formula & method & volume thermal expansion coefficient [10⁻⁶/K] \\
\hline
H3PO4 (78 to 195 K) & experiment & 190 \\
HfMo2O8 (trigonal, 298 to 973 K) & experiment & 39.4 \\
KAlSi3O8 (microcline, 293 to 673 K) & experiment & 17.9 \\
RbI (mean over range, 194 to 273 K) & experiment & 119 \\
Pb & experiment & 79.1 \\
Cd (523 K) & experiment & 110 \\
Ni (293 K) & experiment & 35.4 \\
CdI2 (293 to 423 K) & experiment & 107 \\
SiC (298 K) & experiment & 11.1 \\
C (diamond, 301 to 378 K) & experiment & 4.36 \\
BeO (bromellite, 298 K) & experiment & 17.7 \\
Cu (73 K) & experiment & 20 \\
KAlSi3O8 (microcline, 473 K) & experiment & 22.1 \\
FeSiO3 (orthoferrosilite, 297 to 1253 K) & experiment & 39.3 \\
KF (mean over range printed as 0-79 C) & experiment & 100 \\
Pu (298 K) & experiment & 165 \\
NH4Cl (solid, 195 to 292 K) & experiment & 280 \\
Bi12GeO20 (cubic, 295 K) & experiment & 40.5 \\
CsI & experiment & 138 \\
Cs0.9K0.1Cl (Pm-3m, CsCl type) & experiment & 120 \\
Se (amorphous, glassy state near Tg, 304 K) & experiment & 170 \\
KNO3 (293 K) & experiment & 191 \\
H2O (P63/mmc, ice Ih, 273.15 K) & experiment & 166 \\
BiI3 (mean over range, 194 to 290 K) & experiment & 160 \\
Mg2SiO4 (wadsleyite) & experiment & 34 \\
NaCl (194 to 273 K) & experiment & 110 \\
PbWO4 (I41/a, PbWO4-I, scheelite type, 100 to 200 K) & experiment & 40.5 \\
EuBa2Cu3O6.85 (powder, 182 to 293 K) & experiment & 42.8 \\
H2O (ice I, bulk measurement, smoothed, 100 K) & experiment & 39 \\
Al6Si2O13 (mullite, 293 K) & experiment & 9.5 \\
Al2SiO5 (sillimanite) & experiment & 20.2 \\
CrO2 (P42/mnm, rutile, 643 K) & experiment & 26.9 \\